As measured, Be (hexagonal) is found to have a unit cell of a = 2.27 Å, c = 3.59 Å.